According to lab measurements, Ge (3d3/2, for Ge) has a core-level binding energy of 29.8 eV.
According to lab measurements, Sm2O3 (5p, for Sm) has a core-level binding energy of 22 eV.
According to lab measurements, TiO2 (Ti 2p3/2, for Ti) has a core-level binding energy of 458.8 eV.
In the laboratory, SrTiO3 (powder, 1s, lattice oxygen, approximate, for O) shows a core-level binding energy of 529.5 eV.
In the laboratory, Al2O3 (film, Al 2p, component in passive film, for Al) shows a core-level binding energy of 74.87 eV.
According to lab measurements, (NbSe4)3I (3d3/2, Se(-1+delta) near iodine, fitted component, for Se) has a core-level binding energy of 55.86 eV.
In the laboratory, La0.70Sr0.30CrO3 (2p3/2, Cr3+ component, C 1s at 284.8 eV, for Cr) shows a core-level binding energy of 575.9 eV.
According to lab measurements, Mg (2p3/2, for Mg) has a core-level binding energy of 49.79 eV.
In the laboratory, AlI3 (3d5/2, for I) shows a core-level binding energy of 620.6 eV.
According to lab measurements, Ag (3d, for Ag) has a core-level binding energy of 367.8 eV.
In the laboratory, Li2GeS3 (powder, S 2p1/2, bridging sulfur, for S) shows a core-level binding energy of 162.9 eV.
According to lab measurements, Lu (4p3/2, for Lu) has a core-level binding energy of 359.2 eV.
According to lab measurements, SiC (Si 2p1/2, carbide component, as-received wafer, for Si) has a core-level binding energy of 101.6 eV.
According to lab measurements, SrO (1s, bulk oxide peak, oxide grown on metal, for O) has a core-level binding energy of 528.5 eV.
In the laboratory, Ti (2p3/2, for Ti) shows a core-level binding energy of 453.3 eV.
In the laboratory, SiO2 (powder, quartz, 1s, referenced to adventitious C 1s 284.8 eV, for O) shows a core-level binding energy of 532.4 eV.
In the laboratory, Li (1s, relative to Fermi level, for Li) shows a core-level binding energy of 54.3 eV.
According to lab measurements, CaTiO3 (2p3/2, for Ca) has a core-level binding energy of 346.6 eV.
According to lab measurements, TiO2 (Ti 2p1/2, under alkyl phosphate monolayer, aliphatic C 1s at 285.0 eV, for Ti) has a core-level binding energy of 464.4 eV.
In the laboratory, KAl2(AlSi3O10)(OH)2 (muscovite, 2p, vacuum cleaved, C 1s at 284.8 eV, for Al) shows a core-level binding energy of 74.5 eV.
According to lab measurements, GaAs (As 3d, sulfidation-treated surface, deconvoluted As-Ga component, for As) has a core-level binding energy of 41.3 eV.
In the laboratory, Pb0.8Sn0.2Ti0.95Mn0.05O3 (ceramic, perovskite, 3d3/2, nominal composition, for Sn) shows a core-level binding energy of 494.7 eV.
In the laboratory, CuO (film, 2p3/2, C 1s at 284.8 eV, for Cu) shows a core-level binding energy of 933.3 eV.
In the laboratory, Ge (L2 (2p1/2), for Ge) shows a core-level binding energy of 1249 eV.
According to lab measurements, LaCrO3 (2p3/2, Cr3+ component, C 1s at 284.8 eV, for Cr) has a core-level binding energy of 576 eV.
In the laboratory, Hf0.37Ti0.75O2 (film, 2p3/2, PEALD film with C and Cl residue, for Ti, 298 K) shows a core-level binding energy of 458.69 eV.
According to lab measurements, Cu0.6Pd0.4 (2p1/2, for Cu) has a core-level binding energy of 951.4 eV.
According to lab measurements, TiO2 (film, O 1s, lattice oxygen; mostly anatase film with some amorphous content, for O) has a core-level binding energy of 529.9 eV.
In the laboratory, P2O5 (O 1s, average of database entries, for O) shows a core-level binding energy of 533.5 eV.
In the laboratory, GeS2 (amorphous, S 2p3/2, bridging sulfur, for S) shows a core-level binding energy of 162.8 eV.
According to lab measurements, CsPbIBr2 (film, α, 3d3/2, undoped, for Cs) has a core-level binding energy of 738.51 eV.
In the laboratory, LaFeO3 (powder, perovskite, 3d5/2, C 1s at 284.8 eV, for La, 298 K) shows a core-level binding energy of 833.9 eV.